When Na3PO4(H2O)7 (at 589 nm, greatest principal value) is measured, the refractive index is 1.478.

When NdCO3OH (at 589 nm, least principal value) is measured, the refractive index is 1.698.